In the laboratory, Ta (film, α) shows a nanoindentation hardness of 10 GPa.

In the laboratory, Cu (film, electrodeposited on Si, DC 200 A/m2) shows a nanoindentation hardness of 1.29 GPa.

In the laboratory, NbTaMoW (film) shows a nanoindentation hardness of 22.8 GPa.

In the laboratory, Ti2AlN (film, magnetron-sputtered film, indentation depth up to 100 nm) shows a nanoindentation hardness of 26.18 GPa.

In the laboratory, Ag0.43Pb18Sb1.2Te20 (polycrystal, hot pressed) shows a nanoindentation hardness of 1.07 GPa.

In the laboratory, TiN (film, cathodic arc deposited single-layer coating) shows a nanoindentation hardness of 35 GPa.

According to lab measurements, Si ((100) face) has a nanoindentation hardness of 13 GPa.

According to lab measurements, CrN (film) has a nanoindentation hardness of 17.4 GPa.

According to lab measurements, SiC (F-43m, film, 3C, epitaxial on Si(100), at 50 nm indentation depth, 298 K) has a nanoindentation hardness of 24.5 GPa.

In the laboratory, CrN (Fm-3m, film, NaCl type) shows a nanoindentation hardness of 20 GPa.

In the laboratory, W (film, homogeneous film of the individual layer material) shows a nanoindentation hardness of 7 GPa.

According to lab measurements, PbTe (polycrystal, n-type, hot-pressed) has a nanoindentation hardness of 0.7 GPa.

In the laboratory, SiO2 (amorphous, fused silica) shows a nanoindentation hardness of 9.7 GPa.

According to lab measurements, Si (N-doped Czochralski wafer bulk, Berkovitch tip, 5 mN load) has a nanoindentation hardness of 11.3 GPa.

According to lab measurements, SiC (F-43m, film, 3C, polished, 20 nm indentation depth, 298 K) has a nanoindentation hardness of 25 GPa.

According to lab measurements, Ta (film, thin coating, possibly lowered by substrate influence) has a nanoindentation hardness of 6.8 GPa.

In the laboratory, InN (P63mc, wurtzite) shows a nanoindentation hardness of 11.2 GPa.

According to lab measurements, Cr (50 mN load) has a nanoindentation hardness of 2.63 GPa.

According to lab measurements, Cr0.415Al0.585N (Fm-3m, film, cubic B1) has a nanoindentation hardness of 36.3 GPa.

According to lab measurements, Mg17Al12 (γ, intermetallic phase within AZ61 alloy) has a nanoindentation hardness of 4.3 GPa.

According to lab measurements, Cr0.2Nb0.2Ti0.2V0.2W0.2C (Fm-3m, ceramic, NaCl-type, average, pressureless sintered at 1723 K) has a nanoindentation hardness of 32 GPa.

According to lab measurements, TiN (film, patterned coating on silicon, 298 K) has a nanoindentation hardness of 16.01 GPa.

According to lab measurements, TiN (film) has a nanoindentation hardness of 21.5 GPa.

According to lab measurements, SiO2 (amorphous, film, ion-beam sputtered, 150 nm on fused silica) has a nanoindentation hardness of 8.7 GPa.